Experiments find that Ti has a Young's modulus of 104 GPa.
Experiment gives Si (film, polysilicon film, earlier processing run, best fit to measured resonant frequencies) a Young's modulus of 140 GPa.
Experiment gives Al2O3 (ceramic, density 3.90 g/cm3) a Young's modulus of 370 GPa.
Experiment gives Mg (P63/mmc, hcp, 293 K) a Young's modulus of 44 GPa.